{"formula": "TeCl4 (298 K)", "source": "measured", "formation enthalpy [kJ/mol]": -326.4}
{"formula": "CaTiO3 (298 K)", "source": "measured", "formation enthalpy [kJ/mol]": -1658.5}
{"formula": "AgCl (Fm-3m, rock salt (B1), 298.15 K)", "source": "measured", "formation enthalpy [kJ/mol]": -127.1}
{"formula": "SrI2(H2O)2", "source": "measured", "formation enthalpy [kJ/mol]": -1182.4}
{"formula": "Sb2O3 (cubic, 298 K)", "source": "measured", "formation enthalpy [kJ/mol]": -708.8}
{"formula": "NaClO4", "source": "measured", "formation enthalpy [kJ/mol]": -385}
{"formula": "CdSe (α, 298 K)", "source": "measured", "formation enthalpy [kJ/mol]": -143.1}
{"formula": "Tm2O3 (C-type)", "source": "measured", "formation enthalpy [kJ/mol]": -1889}
{"formula": "Fe3O4 (298 K)", "source": "measured", "formation enthalpy [kJ/mol]": -1119.2}
{"formula": "YH2", "source": "measured", "formation enthalpy [kJ/mol]": -226}
{"formula": "BeH2", "source": "measured", "formation enthalpy [kJ/mol]": -19.3}
{"formula": "KCN (298 K)", "source": "measured", "formation enthalpy [kJ/mol]": -119}